Values from experiment

## FeP (298 K)
Measured results
formation enthalpy: -117 kJ/mol